Reported measurements

Ge5.25Sn1.75Sb2Te10 (cubic, quenched metastable high-temperature phase) by measurement -> unit cell a = 6.057 Å
Na2B4O7(H2O)10 (borax) by measurement -> unit cell a = 11.884 Å, b = 10.665 Å, c = 12.219 Å
CrB2 by measurement -> unit cell a = 2.973 Å, c = 3.071 Å
ThCo (orthorhombic) by measurement -> unit cell a = 3.74 Å, b = 10.88 Å, c = 4.16 Å
Au2Yb (I4/mmm, CaC2 type) by measurement -> unit cell a = 3.627 Å, c = 8.889 Å
Ce2(OH)4SO4(H2O)2 (powder) by measurement -> unit cell a = 16.8 Å, b = 3.892 Å, c = 6.394 Å
AgSbSe2 (Fm-3m, halite, 298 K) by measurement -> unit cell a = 5.786 Å
SmYb2S4 (I-43d, Th3P4 type, source notes 1000-1300 C) by measurement -> unit cell a = 8.37 Å
Mo0.65Re0.35 (Im-3m, bcc) by measurement -> unit cell a = 3.13 Å
MnCo2O4 (Fd-3m, spinel) by measurement -> unit cell a = 8.268 Å
CuO (monoclinic) by measurement -> unit cell a = 4.662 Å, b = 3.416 Å, c = 5.118 Å
Na1.44K0.52Ti4(OH)2.04O1.96(SiO4)3(H2O)6 (R3m, ivanyukite-Na-T, hexagonal axes) by measurement -> unit cell a = 10.921 Å, c = 13.885 Å
CaNClO3 (rhombohedral) by measurement -> unit cell a = 6.86 Å, c = 12.62 Å
OsF5(SF4) (cubic) by measurement -> unit cell a = 11.162 Å
DyPt2Ge2 (I4/mmm, CeAl2Ga2 type) by measurement -> unit cell a = 4.34 Å, c = 9.75 Å
Al5CuLi3 (Im-3, R, cubic) by measurement -> unit cell a = 13.914 Å